According to lab measurements, CuCrO4 (orthorhombic) has a unit cell of a = 5.437 Å, b = 8.913 Å, c = 5.89 Å. In the laboratory, Al8Cu4Y (I4/mmm, Mn12Th type) shows a unit cell of a = 8.748 Å, c = 5.146 Å. According to lab measurements, NdCoGa (TiNiSi type) has a unit cell of a = 7.358 Å, c = 6.803 Å. According to lab measurements, Na3.45Sr2.55InSb4 (200 K) has a unit cell of a = 10.261 Å, c = 7.995 Å. According to lab measurements, Mg(PO3OH)(H2O)3 (newberyite) has a unit cell of a = 10.203 Å, c = 10.015 Å. In the laboratory, Ca4Bi6O13 (C2mm setting) shows a unit cell of a = 5.937 Å, b = 17.356 Å, c = 7.206 Å. In the laboratory, Pb(VO)2(PO4)2(H2O)3 shows a unit cell of a = 10.343 Å, b = 7.58 Å, c = 12.596 Å. In the laboratory, La2O3 (Ia-3, powder, cubic, minority phase in V-Fe-Ti-Cr-La alloy, 5 at% La, 298 K) shows a unit cell of a = 11.309 Å.